Cs2SnTe4 (orthorhombic) was studied experimentally, and its unit cell equals a = 12.688 Å, b = 11.842 Å, c = 7.845 Å.
Ca9Y(P0.8V0.2O4)7 (R-3c, powder, whitlockite-type) was studied experimentally, and its unit cell equals a = 10.523 Å, c = 37.374 Å.
Bi25CoO40 (I23, powder, gamma-Bi2O3 type (bcc), oxygen content nominal, 40-delta with delta undetermined) was studied experimentally, and its unit cell equals a = 10.215 Å.
InFeMnO4 (R-3m, (1,1)-type) was studied experimentally, and its unit cell equals c = 26.01 Å.
As measured, LiBi (P4/mmm, tetragonal) is found to have a unit cell of a = 3.368 Å, c = 4.256 Å.
Ni6Al2(OH)16CO3(H2O)4 (R-3m, takovite) was studied experimentally, and its unit cell equals a = 3.028 Å, c = 22.45 Å.
As measured, Cu(UO2)2(PO4)2(H2O)8 (I4/mmm, torbernite, tetragonal) is found to have a unit cell of a = 7.05 Å, c = 20.5 Å.
As measured, PbO (red, tetragonal) is found to have a unit cell of c = 5.01 Å.
NH4Sc(SO4)2 (P321, powder, trigonal, anhydrous alum type) was studied experimentally, and its unit cell equals a = 5.02 Å.
As measured, V0.6Nb0.4C is found to have a unit cell of a = 4.286 Å.
AgGaGeSe4 (tetragonal solid solution based on AgGaSe2, 50 mol% GeSe2 solid solution, 550 °C sample) was studied experimentally, and its unit cell equals a = 5.816 Å, c = 10.374 Å.
As measured, CrSbO4 (P42/mnm, powder, rutile) is found to have a unit cell of a = 4.59 Å, c = 3.053 Å.
As measured, Ba3Cu0.8Zn0.8Mn0.4Fe24O41 (P63/mmc, ceramic, Z-type hexaferrite, 298 K) is found to have a unit cell of a = 5.9 Å, c = 52.37 Å.
As measured, PbCu(SeO4)(OH)2 (franksousaite) is found to have a unit cell of a = 9.821 Å, b = 5.734 Å, c = 4.75 Å.
MgB4O5(OH)4(H2O)7 (hungchaoite) was studied experimentally, and its unit cell equals a = 8.807 Å, b = 10.657 Å, c = 7.897 Å.
KFeSi3O8 (microcline, triclinic) was studied experimentally, and its unit cell equals a = 8.68 Å, b = 13.1 Å, c = 7.34 Å.